[measured] Ca2SiO4 (O 1s, non-bridging oxygen, orthosilicate composition, for O): core-level binding energy = 530.4 eV
[measured] SrMn0.98Ni0.02O3 (P63/mmc, powder, hexagonal, 2p1/2, Mn3+ component, for Mn): core-level binding energy = 653.8 eV
[measured] Si (2p1/2, for Si): core-level binding energy = 100 eV
[measured] As (3p3/2, relative to valence band top, for As): core-level binding energy = 141.2 eV